- FeAl2O4: Curie-Weiss temperature (lab-measured) -144 K
- YbRu2Si2: Curie-Weiss temperature (lab-measured) -18 K
- MnTiO3 (R-3, ilmenite): Curie-Weiss temperature (lab-measured) -210 K
- Bi3Mn4O12(NO3) (powder): Curie-Weiss temperature (lab-measured) -252 K
- TbCo2Ge2: Curie-Weiss temperature (lab-measured) -22 K
- Pr2Ir2O7 (Fd-3m, pyrochlore, approximate value): Curie-Weiss temperature (lab-measured) -20 K
- NaFe3(SO4)2(OH)6 (jarosite): Curie-Weiss temperature (lab-measured) -825 K
- Pb0.95Mn0.05Se (Fm-3m, NaCl type, Curie-Weiss fit 300-650 K): Curie-Weiss temperature (lab-measured) 0 K
- PuPt3 (Pm-3m, AuCu3 type): Curie-Weiss temperature (lab-measured) -36 K
- Ce0.9Ir4Sb10.2Sn1.8 (Im-3, filled skutterudite): Curie-Weiss temperature (lab-measured) -2.2 K
- U3Sb4 (I-43d, Th3P4 type): Curie-Weiss temperature (lab-measured) 155 K
- Er2Mn2O7 (P2/m, polycrystal, monoclinic, at 0.05 T): Curie-Weiss temperature (lab-measured) -24.05 K
- Pb0.934Gd0.066Te (Fm-3m, NaCl structure, n-type, Curie-Weiss fit over 20-200 K): Curie-Weiss temperature (lab-measured) -3.8 K
- ZnNiMnO4 (spinel): Curie-Weiss temperature (lab-measured) -200 K
- Sr2VO4 (powder, fit 10-70 K, below the transition, 50 kOe): Curie-Weiss temperature (lab-measured) -19.8 K
- EuS (film): Curie-Weiss temperature (lab-measured) 19 K
- Dy2RhSi3 (AlB2-derived hexagonal): Curie-Weiss temperature (lab-measured) -7 K
- Fe0.0023Cu0.9977 (Curie-Weiss fit at high temperature): Curie-Weiss temperature (lab-measured) -1.6 K
- MnSO4 (powder, α, fit in paramagnetic range up to 250 K): Curie-Weiss temperature (lab-measured) -27 K
- USb (fit from Néel temperature to 1100 K, along [100]): Curie-Weiss temperature (lab-measured) 140 K
- VI2 (red): Curie-Weiss temperature (lab-measured) -140 K
- DyGa2 (P6/mmm): Curie-Weiss temperature (lab-measured) -6 K
- Gd3Fe5O12 (amorphous): Curie-Weiss temperature (lab-measured) -170 K
- ErAl1.76Ni0.24: Curie-Weiss temperature (lab-measured) 9 K
- CoRh2O4 (Fd-3m, spinel): Curie-Weiss temperature (lab-measured) -31 K
- MnIn0.2Cr1.8S4 (Fd-3m, spinel): Curie-Weiss temperature (lab-measured) -3 K
- Sr8Mn3N8 (Sr8[MnN3]2[MnN2], isotypic with monoclinic Sr8[FeN3]2[FeN2]): Curie-Weiss temperature (lab-measured) -62 K
- DyRu4P12 (Im-3, filled skutterudite): Curie-Weiss temperature (lab-measured) -0.1 K
- NiCl2 (fit to data below 220 K): Curie-Weiss temperature (lab-measured) 70 K
- MnCl2(H2O)4 (P21/c, monoclinic): Curie-Weiss temperature (lab-measured) -1.9 K
- CrSe (approximate): Curie-Weiss temperature (lab-measured) -300 K
- UBe13 (from high-temperature susceptibility): Curie-Weiss temperature (lab-measured) -53 K